Experimental results

- LiAlSi2O6(H2O) (bikitaite): unit cell (experimental) a = 8.613 Å
- Ag4MnSb2S6 (samsonite): unit cell (experimental) a = 10.29 Å, b = 8.05 Å, c = 6.61 Å
- GaBi0.026As0.974 (film): unit cell (experimental) a = 5.667 Å
- NH4Br (CsCl type): unit cell (experimental) a = 4.055 Å
- Sr2VO4 (I4/mmm, powder, K2NiF4 type): unit cell (experimental) a = 3.837 Å, c = 12.576 Å
- FeB (FeB type): unit cell (experimental) a = 5.495 Å, b = 2.946 Å, c = 4.053 Å
- RbCaF3 (perovskite-type): unit cell (experimental) a = 4.452 Å
- U (α, orthorhombic): unit cell (experimental) a = 2.854 Å, b = 5.87 Å, c = 4.958 Å